{"formula": "Sn (273 K)", "source": "experimental", "thermal conductivity [W/(m K)]": 62}
{"formula": "Cr (373 K)", "source": "experimental", "thermal conductivity [W/(m K)]": 91}
{"formula": "Fe (Armco iron, 99.75% pure, 800 K)", "source": "experimental", "thermal conductivity [W/(m K)]": 42}
{"formula": "LiF (300 K)", "source": "experimental", "thermal conductivity [W/(m K)]": 14}